Laboratory data

AlCl3(H2O)6 (at 589 nm, trigonal) | experimental | refractive index 1.56
MoS2 (at 589 nm, hexagonal, single value for anisotropic crystal) | experimental | refractive index 4.7
Si (at 630 nm, 300 K) | experimental | refractive index 3.872
ZnS (at 10000 nm, hexagonal, in the basal plane) | experimental | refractive index 2.225
LiNbO3 (at 1058.2 nm, trigonal, in the basal plane) | experimental | refractive index 2.2322
LiNbO3 (least principal value) | experimental | refractive index 2.16
Pb0.83Sn0.17Te (77 K) | experimental | refractive index 6.75
K2Mg(SO4)2(H2O)6 (P21/c, at 589 nm, picromerite, greatest principal value) | experimental | refractive index 1.472
KTa0.65Nb0.35O3 (at 633 nm, cubic perovskite, 298 K) | experimental | refractive index 2.29
Mg3B7O13Cl (at 589 nm) | experimental | refractive index 1.6713
Ag3SbS3 (R3c, pyrargyrite, in the basal plane) | experimental | refractive index 3.084
AlO(OH) (at 589 nm, I, greatest principal value) | experimental | refractive index 1.75